Reported measurements

compound, source, Young's modulus [GPa]
TiC (cubic face-centered), measured, 460
"SiO2 (amorphous, vitreous silica)", measured, 74
"Al2O3 (ceramic, hot pressed, corrected for limited porosity)", measured, 397
"Si3N4 (ceramic, β, sintered with 2 wt% Al2O3 and 6 wt% Y2O3, over 99.5% dense)", measured, 305
"C (Fd-3m, diamond)", measured, 1177
"SiC (density 3.120 g/cm3, 298 K)", measured, 410.4
"Au5Sn (R3, ζ', bulk specimen)", measured, 62
Cu (373 K), measured, 131
"ThO2 (ceramic, 0.5% CaO added, density 9630 kg/m3, 293 K)", measured, 240.27
"SiC (P63mc, 6H, isotropic aggregate average from single-crystal elastic constants, 298 K)", measured, 454.54
"SiC (ceramic, 6H, hot-pressed SiC-N grade, minor sintering additives, about 0.6 wt% O, 298 K)", measured, 442
"CaCO3 (R-3c, calcite, direction in the plane normal to the twofold axis, along +67 deg from c)", measured, 142.2